Al (solid at the melting point) by measurement -> thermal conductivity 213 W/(m K)
Pt (commercially pure, annealed) by measurement -> thermal conductivity 69.1 W/(m K)